{"formula": "CsPO3", "source": "lab-measured", "heat of fusion [kcal/mol]": 1.96}
{"formula": "Ag (A1)", "source": "lab-measured", "heat of fusion [kcal/mol]": 2.7}
{"formula": "Li4SiO4", "source": "lab-measured", "heat of fusion [kcal/mol]": 7.44}
{"formula": "LiNO3(H2O)3", "source": "lab-measured", "heat of fusion [kcal/mol]": 8.62}
{"formula": "TlCl", "source": "lab-measured", "heat of fusion [kcal/mol]": 4}
{"formula": "Ga", "source": "lab-measured", "heat of fusion [kcal/mol]": 1.335}
{"formula": "KAlSi3O8 (high sanidine)", "source": "lab-measured", "heat of fusion [kcal/mol]": 14.7}
{"formula": "K2SO4", "source": "lab-measured", "heat of fusion [kcal/mol]": 8.48}
{"formula": "Br2 (solid, approximate)", "source": "lab-measured", "heat of fusion [kcal/mol]": 2.6}
{"formula": "LaPb3 (Pm-3m, AuCu3 type)", "source": "lab-measured", "heat of fusion [kcal/mol]": 20.26}
{"formula": "Ti", "source": "lab-measured", "heat of fusion [kcal/mol]": 3.38}
{"formula": "NaCN", "source": "lab-measured", "heat of fusion [kcal/mol]": 4}
{"formula": "CsNO3 (I)", "source": "lab-measured", "heat of fusion [kcal/mol]": 3.25}
{"formula": "Th", "source": "lab-measured", "heat of fusion [kcal/mol]": 3.3}
{"formula": "YF3 (hexagonal)", "source": "lab-measured", "heat of fusion [kcal/mol]": 6.685}
{"formula": "CaCl2(H2O)6", "source": "lab-measured", "heat of fusion [kcal/mol]": 8.8}